Experimental results

[measured] Ca5(PO4)3(OH) (P63/m, hydroxyapatite): linear thermal expansion coefficient = 11 10⁻⁶/K
[measured] SiC (CVD material, 273 to 1273 K): linear thermal expansion coefficient = 4.8 10⁻⁶/K
[measured] W (253 to 373 K): linear thermal expansion coefficient = 4.5 10⁻⁶/K
[measured] ZrO2: linear thermal expansion coefficient = 8 10⁻⁶/K
[measured] Mo2C (along c, 273 to 1073 K): linear thermal expansion coefficient = 8.2 10⁻⁶/K
[measured] Ge (210 K): linear thermal expansion coefficient = 4.9 10⁻⁶/K
[measured] CdSe (P63mc, wurtzite, in the basal plane, 300 K): linear thermal expansion coefficient = 3.7 10⁻⁶/K
[measured] SrZrO3 (perovskite): linear thermal expansion coefficient = 11 10⁻⁶/K
[measured] I (orthorhombic, along b, 298 K): linear thermal expansion coefficient = 95 10⁻⁶/K
[measured] As2S3 (amorphous): linear thermal expansion coefficient = 25 10⁻⁶/K
[measured] Al2O3: linear thermal expansion coefficient = 6.2 10⁻⁶/K
[measured] WSi2 (298 to 573 K): linear thermal expansion coefficient = 6.6 10⁻⁶/K
[measured] Si (1000 K): linear thermal expansion coefficient = 4.3 10⁻⁶/K
[measured] Pb (commercial purity, typical value): linear thermal expansion coefficient = 30 10⁻⁶/K
[measured] Ti2AlC (average over a and c axes): linear thermal expansion coefficient = 8.1 10⁻⁶/K
[measured] Al2O3 (ceramic, alumina of density 3.8 g/cm3, not fully dense): linear thermal expansion coefficient = 9 10⁻⁶/K
[measured] ZrB2 (approximate): linear thermal expansion coefficient = 7 10⁻⁶/K
[measured] BeO (ceramic, 99% BeO ceramic, 298 to 573 K): linear thermal expansion coefficient = 6.8 10⁻⁶/K
[measured] Th0.98U0.02O2 (powder, 2 wt% UO2, average lattice expansion, along a): linear thermal expansion coefficient = 9.8 10⁻⁶/K
[measured] Fe (polycrystal, annealed): linear thermal expansion coefficient = 12 10⁻⁶/K
[measured] Al (10 K): linear thermal expansion coefficient = 0.036 10⁻⁶/K
[measured] BeO: linear thermal expansion coefficient = 7.4 10⁻⁶/K
[measured] TiO2 (tetragonal): linear thermal expansion coefficient = 8.8 10⁻⁶/K
[measured] DyTaO4: linear thermal expansion coefficient = 10 10⁻⁶/K